Reported measurements

- Sc2FeRu3Rh2B2: Curie-Weiss temperature (experimental) -90 K
- BaMnF5(H2O) (Curie-Weiss fit, high-temperature region): Curie-Weiss temperature (experimental) -181 K
- GdBa2Cu3O6.52 (tetragonal, vacuum annealed, oxygen-deficient): Curie-Weiss temperature (experimental) -3 K